Measurements on ErFe0.8Mn1.2 (Fd-3m, powder, C15 (MgCu2 type), 4.2 K) yield a saturation moment per atom of 2.1 μB.
Measurements on Fe0.2Ni0.8 (extrapolated to 0 K) yield a saturation moment per atom of 1 μB.